Band gap
- CuBi2O4: 1.75 eV
- CsBiGeS4: 2.28 eV